According to lab measurements, RbFeCl3 (2H, to 9R, 973 K) has a transition pressure of 15 kbar. In the laboratory, La (V/V0 0.924 to 0.922) shows a transition pressure of 23 kbar. In the laboratory, SmS (Fm-3m, to isostructural Fm3m phase) shows a transition pressure of 6.5 kbar. According to lab measurements, CaMgGe2O6 (diopside, decomposes to CaGeO3 garnet + MgGeO3 ilmenite, approximate) has a transition pressure of 70 kbar. In the laboratory, BaRuO3 (9R, to 4H, approximate, 1273 K) shows a transition pressure of 15 kbar. According to lab measurements, K2CrO4 (α, to γ, 273 K) has a transition pressure of 26 kbar. According to lab measurements, BaS (Fm-3m, rock salt, to CsCl structure, 298 K) has a transition pressure of 65 kbar. In the laboratory, InSb (F-43m, zincblende, to body-centred orthorhombic, on increasing pressure) shows a transition pressure of 23 kbar. In the laboratory, KBr (Fm-3m, rock salt, to CsCl structure, 298 K) shows a transition pressure of 17 kbar. In the laboratory, H2O (ice II, to ice III, 238 K) shows a transition pressure of 2.1 kbar. In the laboratory, CdS (P63mc, wurtzite, to rocksalt) shows a transition pressure of 17 kbar. In the laboratory, CaCO3 (R-3c, calcite, to aragonite, equilibrium pressure, approximate, 298 K) shows a transition pressure of 3 kbar. According to lab measurements, Mg2SiO4 (Pnma, olivine, to modified spinel (beta), 1273 K) has a transition pressure of 137 kbar. In the laboratory, Ge (tetrahedrally bonded, to beta-Sn structure, approximate) shows a transition pressure of 100 kbar. In the laboratory, CaCO3 (R-3c, calcite, approximate) shows a transition pressure of 15 kbar. According to lab measurements, TeO2 (P41212, paratellurite, approximate; to orthorhombic P2_12_12_1, ferroelastic transition) has a transition pressure of 9 kbar. According to lab measurements, RbCl (Fm-3m, NaCl type, to CsCl type) has a transition pressure of 5.7 kbar. According to lab measurements, CaCO3 (R-3c, calcite, to calcite II (P21/c)) has a transition pressure of 15 kbar. In the laboratory, Yb4Bi3 (I-43d, anti-Th3P4, approximate, sluggish, to tentative defect NaCl type) shows a transition pressure of 120 kbar. In the laboratory, KCl (Fm-3m, NaCl type, to CsCl type) shows a transition pressure of 20 kbar. In the laboratory, SiO2 (coesite, to stishovite (rutile), 1273 K) shows a transition pressure of 85 kbar. In the laboratory, KI (Fm-3m, B1 (NaCl type), to B2 (CsCl type), 296 K) shows a transition pressure of 18 kbar. According to lab measurements, GaAs (F-43m, powder, zincblende, to orthorhombic structure, on loading, 301 K) has a transition pressure of 170 kbar. According to lab measurements, Bi (approximate; to high-pressure form of unidentified structure) has a transition pressure of 26 kbar. According to lab measurements, CdS (P63mc, wurtzite, to rock-salt structure, 293 K) has a transition pressure of 30 kbar. According to lab measurements, RbMnCl3 (6H, to perovskite, 973 K) has a transition pressure of 7 kbar. According to lab measurements, NaCl (Fm-3m, NaCl structure, to CsCl structure) has a transition pressure of 295 kbar. According to lab measurements, Cs (Im-3m, bcc (Cs I), to fcc (Cs II)) has a transition pressure of 23 kbar. According to lab measurements, InAs (F-43m, zinc blende, to rock salt) has a transition pressure of 77 kbar. According to lab measurements, Te (higher-pressure transition of two, 298 K) has a transition pressure of 69 kbar. According to lab measurements, RbI has a transition pressure of 3 kbar.